composition & method & superconducting temperature [K] \\
\hline
NbN (Fm-3m, NaCl type) & experiment & 15 \\
HfN1.00 (Fm-3m, B1 (NaCl)) & experiment & 6.9 \\
SrTiO3 (perovskite, oxygen-deficient SrTiO3-x, highest value over doping) & experiment & 0.7 \\
Y2Ba4Cu7O15 (Y247, approximate) & experiment & 92 \\
ScInAu2 (CsCl type) & experiment & 3.02 \\
La1.85Sr0.15Cu0.975Ni0.025O4 (ceramic, tetragonal) & experiment & 22.6 \\
YBa2Cu3O6.9 (near-optimal oxygen content, x about 0.1) & experiment & 93 \\
Hg (body-centred tetragonal (α in source)) & experiment & 3.95 \\
Ti2InN & experiment & 7.5 \\
BaGe2H0.27 (ThSi2 type) & experiment & 4 \\
PW3 (Ni3P type) & experiment & 2.26 \\
PtTh (B_f) & experiment & 0.44 \\
La0.2Ce0.2Pr0.2Nd0.2Sm0.2O0.5F0.5BiS2 & experiment & 3.97 \\
ZrRe2 (Laves) & experiment & 6.8 \\
Rh17S15 & experiment & 5.8 \\
Ta20Nb20Hf20V20Ti20 (Im-3m, bcc, arc-melted, nominal composition) & experiment & 4.93 \\